Laboratory data

ZnS (direct, 300 K) | measured | band gap 3.6 eV
AgGaGeS4 | measured | band gap 2.95 eV
Sb2Se3 (direct) | measured | band gap 1.18 eV
Rb2Au2Cd2S4 (orthorhombic) | measured | band gap 2.81 eV